Reported measurements

As measured, Fe (chemical diffusion, at 0% Cr, for Cr, 1044 to 1124 K) is found to have a diffusion prefactor D0 of 1690 cm²/s. Fe0.937Si0.063 (polycrystal, for Fe, 1073 to 1573 K) was studied experimentally, and its diffusion prefactor D0 equals 0.5 cm²/s. As measured, Ni (lattice self-diffusion, for Ni, 1123 to 1373 K) is found to have a diffusion prefactor D0 of 0.48 cm²/s. As measured, Ni (for Mn, 1400 to 1600 K) is found to have a diffusion prefactor D0 of 7.5 cm²/s. As measured, Cu0.96Al0.04 (for Al, 1073 K) is found to have a diffusion prefactor D0 of 0.0454 cm²/s. Mg (for Mg, in the basal plane, 773 to 903 K) was studied experimentally, and its diffusion prefactor D0 equals 1.8 cm²/s. Na (for Na) was studied experimentally, and its diffusion prefactor D0 equals 0.24 cm²/s. Ag2S (powder, β, for Ag, 368 to 448 K) was studied experimentally, and its diffusion prefactor D0 equals 0.0063 cm²/s. As measured, NaBr (for Br, 553 to 843 K) is found to have a diffusion prefactor D0 of 0.0182 cm²/s. W (bcc, low-temperature part of curved Arrhenius plot, for W, 1705 to 3409 K) was studied experimentally, and its diffusion prefactor D0 equals 0.04 cm²/s. Fe (γ, for H) was studied experimentally, and its diffusion prefactor D0 equals 0.0066 cm²/s. Ni (Fm-3m, fcc, lattice self-diffusion, for Ni) was studied experimentally, and its diffusion prefactor D0 equals 0.92 cm²/s. As measured, Ag0.9947Sb0.0053 (for Ag, 973 to 1173 K) is found to have a diffusion prefactor D0 of 0.382 cm²/s. MgO (lattice diffusion, for O) was studied experimentally, and its diffusion prefactor D0 equals 2.5e-06 cm²/s. Be (polycrystal, for Ce, 1223 to 1513 K) was studied experimentally, and its diffusion prefactor D0 equals 310 cm²/s. As measured, Sn (for Sn, along [001], 433 to 496 K) is found to have a diffusion prefactor D0 of 7.7 cm²/s. KCl (low-temperature range, for Tl, 498 to 823 K) was studied experimentally, and its diffusion prefactor D0 equals 2e-08 cm²/s. As measured, Ti (α, for H, 883 to 1173 K) is found to have a diffusion prefactor D0 of 0.03 cm²/s. As measured, Al2O3 (for Cr, 1673 to 1923 K) is found to have a diffusion prefactor D0 of 0.00258 cm²/s. SiO2 (quartz, 3He, domain radius 430 um, for He) was studied experimentally, and its diffusion prefactor D0 equals 122 cm²/s. Mg2NiH0.22 (α, for H, 300 to 400 K) was studied experimentally, and its diffusion prefactor D0 equals 4e-07 cm²/s. As measured, Al0.8Zn0.2 (polycrystal, for Zn, 621 to 783 K) is found to have a diffusion prefactor D0 of 0.25 cm²/s. Cr0.98Nb0.02 (interdiffusion, for Cr-Nb, 1373 to 1897 K) was studied experimentally, and its diffusion prefactor D0 equals 34 cm²/s. As measured, FeO1.103 (for Fe) is found to have a diffusion prefactor D0 of 0.012 cm²/s. As measured, AgBr (dilute solution, for Cd, 465 to 573 K) is found to have a diffusion prefactor D0 of 0.54 cm²/s. Co2TiO4 (spinel, for Co, 1273 to 1473 K) was studied experimentally, and its diffusion prefactor D0 equals 50000 cm²/s. As measured, Ti (polycrystal, β, first term (A1) of two-exponential fit, for Co, 1183 to 1923 K) is found to have a diffusion prefactor D0 of 2 cm²/s. As measured, BaO (component attributed to Ba interstitials, for Ba, 603 to 1353 K) is found to have a diffusion prefactor D0 of 1e-09 cm²/s. Cu0.533Zn0.467 (polycrystal, β, disordered, for Zn, 773 to 1073 K) was studied experimentally, and its diffusion prefactor D0 equals 0.022 cm²/s. Pt (dilute, for Au) was studied experimentally, and its diffusion prefactor D0 equals 0.13 cm²/s. As measured, Ag (for Sn) is found to have a diffusion prefactor D0 of 0.25 cm²/s. Si (substitutional mechanism, for As) was studied experimentally, and its diffusion prefactor D0 equals 68.6 cm²/s.